- Au (298.15 K): resistivity (lab-measured) 2.125 μΩ cm
- Cs (polycrystal, 100 K): resistivity (lab-measured) 5.28 μΩ cm
- Mg70Zn30 (amorphous): resistivity (lab-measured) 50 μΩ cm
- Cu (polycrystal, standard annealed copper wire, 298 K): resistivity (lab-measured) 1.7579 μΩ cm
- Sm (ideal, residual resistivity subtracted, 273 K): resistivity (lab-measured) 95 μΩ cm
- Pr (ideal, residual resistivity subtracted, 295 K): resistivity (lab-measured) 67 μΩ cm
- ZrB2 (hexagonal): resistivity (lab-measured) 7 μΩ cm
- Co (293 K): resistivity (lab-measured) 6.4 μΩ cm
- Pu (δ, 698 K): resistivity (lab-measured) 100 μΩ cm
- Co3B (298 K): resistivity (lab-measured) 28 μΩ cm
- Mo0.886Re0.114 (1173 K): resistivity (lab-measured) 45 μΩ cm
- Zn (293 K): resistivity (lab-measured) 5.89 μΩ cm
- Sc (P63/mmc, hcp, 298 K): resistivity (lab-measured) 55.6 μΩ cm
- Al (99.6% purity, 673 K): resistivity (lab-measured) 7.2 μΩ cm
- Fe0.717Al0.283 (quenched to avoid atomic order): resistivity (lab-measured) 153 μΩ cm
- Al (673 K): resistivity (lab-measured) 7.2 μΩ cm